Measurements on CaAl2(Al2Si2)O10(OH)2 (Cc, margarite-2M1, mean over tetrahedral site T(11), about Si0.91Al0.09, for Si-O) yield a bond length of 1.623 Å.

Measurements on ReO2 (for Re-O) yield a bond length of 1.99 Å.

Measurements on Gd2Si2O7 (Pna21, shortest of the Si-O distances, for Si-O) yield a bond length of 1.581 Å.

By experiment, one obtains for RuSb (Pnma, MnP type, shortest, for Ru-Sb) a bond length of 2.614 Å.

By experiment, one obtains for KCrF3 (axial, apparently compressed octahedron, for Cr-F) a bond length of 2 Å.

Measurements on BaSi (Cmcm, CrB type, for Si-Si) yield a bond length of 2.51 Å.

Measurements on CrB41 (R-3m, β-rhombohedral boron type, shortest B-B, B(4)-B(6), for B-B) yield a bond length of 1.624 Å.

By experiment, one obtains for BaNiNd2O5 (Immm, shorter of two distances, for Ba-O) a bond length of 2.96 Å.

Measurements on U (for U-U, 298 K) yield a bond length of 2.77 Å.

By experiment, one obtains for SbOF (Pnma, L-SbOF, for Sb-F) a bond length of 1.956 Å.

By experiment, one obtains for FeWO4 (P2/c, ferberite, shortest of three distances, for Fe-O) a bond length of 2.057 Å.

Measurements on PtSe2 (CdX2 type (layered), for Pt-Se) yield a bond length of 2.513 Å.

Measurements on SnCl3(PO2Cl2)(POCl3) (in PO2Cl2 group, one of two inequivalent bonds, for P-Cl) yield a bond length of 1.988 Å.

Measurements on PrBa2Cu3O7 (orthorhombic, Ba-O(3) bond, for Ba-O) yield a bond length of 2.9402 Å.

Measurements on MnSiN2 (Pna21, wurtzite-related, mean of 4 bonds, for Mn-N) yield a bond length of 2.12 Å.

By experiment, one obtains for Mo2BC (Mo2BC type (oC16), for Mo-Mo) a bond length of 2.93 Å.